Reported measurements

composition, source, unit cell
"MgAl2O4 (Fd-3m, spinel, heat-treated at 700 C, inversion 0.21)", measured, a = 8.083 Å
SrZrO3 (orthorhombic), measured, "a = 5.796 Å, b = 5.817 Å, c = 8.205 Å"
"Ca3SiO5 (monoclinic M I, pseudo-orthohexagonal axes, 1258 K)", measured, "a = 12.332 Å, b = 7.142 Å, c = 25.42 Å"
"Pu2S3 (I-43d, Th3P4 type, phase range Pu2S3 to Pu3S4)", measured, a = 8.454 Å
CdRbP3O9 (benitoite type), measured, "a = 6.858 Å, c = 10.211 Å"
"Ni3S2 (R32, rhombohedral)", measured, "a = 5.746 Å, c = 7.134 Å"
Cs2Mo6Te6 (P63/m), measured, c = 4.596 Å
Na3Mn(PO4)(CO3) (sidorenkite), measured, "a = 8.979 Å, b = 6.729 Å, c = 5.15 Å"
"Pb2CoF6 (P42/nbc, tetragonal)", measured, "a = 7.92 Å, c = 16.42 Å"
"CoO (Fm-3m, NaCl type, defective or distorted structure)", measured, a = 4.267 Å
CuAl2 (stable tetragonal), measured, "a = 6.054 Å, c = 4.864 Å"
"Mn0.933N0.067 (δ (tetragonally distorted γ-Mn), quenched, 1.8 wt% N, face-centred tetragonal cell)", measured, "a = 3.774 Å, c = 3.689 Å"
"RhSn2 (I4/mcm, CuAl2 type, quenched from above 500 C)", measured, "a = 6.398 Å, c = 5.643 Å"
Al(OH)3 (gibbsite), measured, "a = 8.64 Å, b = 5.07 Å, c = 9.72 Å"
TiBe2, measured, a = 6.448 Å
Na2In2SiS6 (monoclinic), measured, a = 12.039 Å
"Cu2Mg (Fd-3m, C15 (Cu2Mg type))", measured, a = 7.03 Å
"P4S4 (α, monoclinic)", measured, "a = 9.779 Å, b = 9.055 Å, c = 8.759 Å"
"Fe2TiO5 (pseudobrookite, Cmcm setting)", measured, "a = 3.739 Å, b = 9.779 Å, c = 9.978 Å"
"Ca(Cd0.5Re0.5)O3 (perovskite type, orthorhombic)", measured, "a = 5.64 Å, b = 7.99 Å, c = 5.77 Å"
Cu0.972Sn0.028 (304 K), measured, a = 3.643 Å
"Nd0.32Lu0.68NiO3 (powder, monoclinic perovskite, 295 K)", measured, "a = 5.161 Å, b = 5.493 Å, c = 7.401 Å"
Yb2Ni15B9 (298 K), measured, c = 11.206 Å
"La2GeS5 (monoclinic, La2GeS5 type, monoclinic angle is gamma (unique axis c))", measured, b = 7.641 Å